Measured properties

## Mo0.2W0.8 (polycrystal, for Mo, 2073 to 3073 K)
Measured results
diffusion prefactor D0: 0.11 cm²/s

## Ag0.9255Sn0.0745 (polycrystal, for Ag, 973 to 1123 K)
Measured results
diffusion prefactor D0: 0.16 cm²/s

## Ge (effective, interstitial-controlled dissociative mode, intrinsic, for Cu)
Measured results
diffusion prefactor D0: 7.8e-05 cm²/s

## Zr (β, for Mn, 1225 to 1420 K)
Measured results
diffusion prefactor D0: 0.0056 cm²/s

## Cu0.79Sb0.21 (polycrystal, β, for Cu, 793 to 903 K)
Measured results
diffusion prefactor D0: 0.0086 cm²/s

## Mo (for Ti, 1373 to 1673 K)
Measured results
diffusion prefactor D0: 0.00016 cm²/s

## W (for C, 2073 to 2873 K)
Measured results
diffusion prefactor D0: 0.0092 cm²/s

## Sn (for Sn, along [001], 433 to 496 K)
Measured results
diffusion prefactor D0: 7.7 cm²/s

## Ag0.7Zn0.3 (polycrystal, for Ag, 773 to 973 K)
Measured results
diffusion prefactor D0: 0.29 cm²/s

## Zr (P63/mmc, α, above 923 K, for Co, in the basal plane)
Measured results
diffusion prefactor D0: 37 cm²/s

## Ag (for Au, 991 to 1198 K)
Measured results
diffusion prefactor D0: 0.85 cm²/s

## Al0.30Ga0.70As (for Si)
Measured results
diffusion prefactor D0: 4e-08 cm²/s

## Fe (Fm-3m, γ, for H)
Measured results
diffusion prefactor D0: 0.0067 cm²/s

## U (gamma, for Au, 1058 to 1279 K)
Measured results
diffusion prefactor D0: 0.0049 cm²/s

## Fe (chemical diffusion, at 0 at.% Sb, for Sb, 973 to 1223 K)
Measured results
diffusion prefactor D0: 0.26 cm²/s

## Xe (solid, for Xe)
Measured results
diffusion prefactor D0: 7.3 cm²/s

## Mo (bcc, for Mo)
Measured results
diffusion prefactor D0: 0.1 cm²/s

## Ti (polycrystal, β, low-energy term of two-exponential fit, for Ta, 1187 to 1873 K)
Measured results
diffusion prefactor D0: 0.0003 cm²/s

## NaCl (vacancy pair component, for Na, 823 to 1033 K)
Measured results
diffusion prefactor D0: 8.4 cm²/s

## CaSiO3 (β, preliminary, approximate data, for Ca)
Measured results
diffusion prefactor D0: 0.2 cm²/s

## GaAs (for Zn, 1023 to 1273 K)
Measured results
diffusion prefactor D0: 0.25 cm²/s

## Ni3Al (Pm-3m, L1_2, for Ge)
Measured results
diffusion prefactor D0: 3600 cm²/s

## Mg (P63/mmc, hcp, for Mg, 741 to 900 K)
Measured results
diffusion prefactor D0: 1.2 cm²/s

## Ni0.7994Cr0.199Mn0.0016 (for Cr, 1373 to 1543 K)
Measured results
diffusion prefactor D0: 1.9 cm²/s

## Cu (for Cu, 923 to 1333 K)
Measured results
diffusion prefactor D0: 0.47 cm²/s

## Zr0.9946Sn0.0054 (for Zr, 1273 to 1523 K)
Measured results
diffusion prefactor D0: 0.002 cm²/s

## Cd (4 at.% Hg, for Hg, 430 to 475 K)
Measured results
diffusion prefactor D0: 2.6 cm²/s

## Pb0.916Sn0.084 (polycrystal, for Ag, 423 to 573 K)
Measured results
diffusion prefactor D0: 0.02 cm²/s

## Ti (high-energy term of two listed, for Fe, 1173 to 1873 K)
Measured results
diffusion prefactor D0: 2.7 cm²/s

## Ag (dilute impurity diffusion, for Cu)
Measured results
diffusion prefactor D0: 1.2 cm²/s

## Ni61Sn39 (P63/mmc, B8_2, for Ni, in the basal plane)
Measured results
diffusion prefactor D0: 0.51 cm²/s

## Be (for Be, in the basal plane, 836 to 1321 K)
Measured results
diffusion prefactor D0: 0.52 cm²/s